{"formula": "GaAs (zincblende, conduction band bottom)", "source": "experimental", "electron mass [m_e]": 0.063}
{"formula": "ZnTe", "source": "experimental", "electron mass [m_e]": 0.12}